Values from experiment

Experiment gives U a bulk modulus of 104 GPa. Experiment gives B4C (ceramic, sample density 2514 kg/m3, 298 K) a bulk modulus of 240 GPa. Experiments find that ThGeO4 (I41/amd, powder, zircon, Birch-Murnaghan fit, K' = 4.0) has a bulk modulus of 166 GPa. Experiments find that SrSO4 (celestite, isotropic polycrystalline average) has a bulk modulus of 82 GPa. Experiment gives Sb (trigonal) a bulk modulus of 42 GPa. Experiments find that AlN (P63mc, wurtzite) has a bulk modulus of 210 GPa. Experiment gives Cd (P63/mmc, hexagonal close-packed) a bulk modulus of 47 GPa. Experiment gives LiBaF3 (adiabatic, 293 K) a bulk modulus of 74 GPa. Experiments find that Ni (fcc) has a bulk modulus of 177 GPa. Experiment gives Rh (Fm-3m, fcc) a bulk modulus of 270 GPa. Experiment gives KCl0.205Br0.795 (Fm-3m, rock salt, adiabatic, from single-crystal constants, 298 K) a bulk modulus of 16 GPa. Experiments find that GaAs (1.1e+19 carriers per cm³, Te-doped) has a bulk modulus of 74 GPa.